| formula | thermal conductivity [W/(cm K)], lab-measured |
|---|---|
| Si (Fd-3m, diamond, 77 K) | 15 |
| In (150 um thick sample, 350 K) | 0.6 |
| Al | 2.2 |
| Na (273 K) | 1.4 |
| GaN (bulk material) | 3 |
| SiC (6H) | 4.5 |
| LaAlO3 (90 K) | 0.35 |
| Pr (hexagonal, 298 K) | 0.12 |
| SiO2 (amorphous, fused silica, recommended values, high-purity clear fused, 300 K) | 0.014 |
| U3Si2 (tetragonal, 1073 K) | 0.25 |
| C (diamond, approximate, 298 K) | 20 |
| W (purity at least 99.9%, 80 K) | 2.6 |
| InP (polycrystal, n-type, n = 6.3e16 cm-3 at 77 K, 800 K) | 0.17 |
| HfO2 (sample purity and density not reported, 373.2 K) | 0.017 |
| Ga2Te3 | 0.013 |
| GaP (p-type, 300 K) | 1 |